When Mn1.03CoGe0.97 (polycrystal, below the martensitic transition, nominal composition) is measured, the magnetic order is ferromagnetic.